Experiments find that NaCl (halite, 298 K) has a thermal conductivity of 6.5 W/(m K). Experiments find that ThO2 (listed density 9110 kg/m3, 400 K) has a thermal conductivity of 10.2 W/(m K). Experiment gives Al2O3 (ceramic, hot-pressed, 99.9% dense, 298 K) a thermal conductivity of 29.9 W/(m K). Experiment gives CaSO4 (anhydrite, at Earth-surface temperature) a thermal conductivity of 6.3 W/(m K). Experiment gives BeO (ceramic, 99.5% BeO, density 2.80 g/cm3, 373 K) a thermal conductivity of 167 W/(m K). Experiment gives Au (99.999% pure, 293 K) a thermal conductivity of 310 W/(m K). Experiment gives KMg3(AlSi3O10)F2 (fluorphlogopite, parallel to cleavage plane, in the basal plane) a thermal conductivity of 3.75 W/(m K). Experiments find that Ta has a thermal conductivity of 54.3 W/(m K). Experiments find that SiC (1000 K) has a thermal conductivity of 87 W/(m K). Experiment gives Ag a thermal conductivity of 460 W/(m K). Experiment gives Pb (373 K) a thermal conductivity of 32.9 W/(m K). Experiment gives CaCO3 (polycrystal, calcite, average over crystal orientations, 298 K) a thermal conductivity of 3.57 W/(m K). Experiment gives Zr (522 K) a thermal conductivity of 19 W/(m K). Experiment gives PuO2 (ceramic, sintered, zero porosity, 1100 K) a thermal conductivity of 3.1 W/(m K). Experiments find that SiO2 (quartz, in the basal plane, 673 K) has a thermal conductivity of 3.1 W/(m K). Experiments find that Mg has a thermal conductivity of 167.4 W/(m K). Experiments find that FeSi2 (Cmce, polycrystal, β, Co-doped, n-type, bulk, 298 K) has a thermal conductivity of 5 W/(m K). Experiments find that LiH (900 K) has a thermal conductivity of 3.7 W/(m K). Experiments find that TiO2 (P42/mnm, rutile) has a thermal conductivity of 6.69 W/(m K). Experiments find that MgAl2O4 (ceramic, 298 K) has a thermal conductivity of 17 W/(m K). Experiment gives SrMoO4 (along c, 300 K) a thermal conductivity of 4.2 W/(m K). Experiments find that KCl (500 K) has a thermal conductivity of 5 W/(m K). Experiments find that Mg2SiO4 (ceramic, forsterite, 4-12% porosity, 373 K) has a thermal conductivity of 4.18 W/(m K). Experiment gives C (monolayer, graphene, suspended, CVD-grown, approximate, one-atom thickness assumed, in the basal plane, 600 K) a thermal conductivity of 1200 W/(m K).